Experimental results

In the laboratory, CuF2 (monoclinic) shows a monoclinic angle β of 121 °.

In the laboratory, MnAl6Si4O17(OH)2 (davreuxite) shows a monoclinic angle β of 108 °.

In the laboratory, Ca2Sn(Al2Si6O18)(OH)2(H2O)2 (eakerite) shows a monoclinic angle β of 101 °.

According to lab measurements, Mg2CO3(OH)2(H2O)3 (artinite) has a monoclinic angle β of 99 °.

According to lab measurements, Nb2O5 (β) has a monoclinic angle β of 120 °.

In the laboratory, Bi3In5S12 shows a monoclinic angle β of 91 °.

In the laboratory, Fe3Al2B2 shows a monoclinic angle β of 99 °.

According to lab measurements, Pb(NCS)2 has a monoclinic angle β of 92 °.

According to lab measurements, Ca(UO2)(CO3)2(H2O)5 (meyrowitzite) has a monoclinic angle β of 108 °.

In the laboratory, SmIr3B2 (ErIr3B2 type) shows a monoclinic angle β of 91 °.

According to lab measurements, (Mg0.8Fe0.2)3(PO4)2 (sarcopside) has a monoclinic angle β of 91 °.

In the laboratory, Ca(UO2)2(SiO3)2(OH)2(H2O)5 (beta-uranophane) shows a monoclinic angle β of 91 °.

In the laboratory, Sm7O6(BO3)(PO4)2 (monoclinic) shows a monoclinic angle β of 97 °.

In the laboratory, K14Fe4O13 (Na14Al4O13 type) shows a monoclinic angle β of 120 °.

In the laboratory, CaHoO2.5 (monoclinic) shows a monoclinic angle β of 92 °.

In the laboratory, NiCl2(H2O)4 (monoclinic, 298 K) shows a monoclinic angle β of 100 °.